CaMg(CO3)2 (dolomite, 298 K) was studied experimentally, and its formation enthalpy equals -2325.2 kJ/mol.